Nd₂S₃ is a semiconductor whose band gap is 2.65 eV. For CuFeS₂, Eg = 0.53 eV.